formula & method & formation enthalpy [kcal/mol] \\
\hline
Al2O3 & experiment & -402.9 \\
K2SiO3 (298 K) & experiment & -357.1 \\
LiOH & experiment & -111 \\
ZnFe2O4 (298 K) & experiment & -279.8 \\